Values from experiment

Q: What linear thermal expansion coefficient has been measured for ZrB2 (coating material)?
A: 6.8 10⁻⁶/K.

Task: give the experimental result for Al2O3 (ceramic, α, 99.5% alumina, commercial sintered ceramic, 298 to 773 K).
Answer: linear thermal expansion coefficient 7.6 10⁻⁶/K

Q: What linear thermal expansion coefficient has been measured for AlN (ceramic, 298 to 473 K)?
A: 3.5 10⁻⁶/K.

Task: give the experimental result for Mg (polycrystal, hot-extruded, 0.05% porosity).
Answer: linear thermal expansion coefficient 28.6 10⁻⁶/K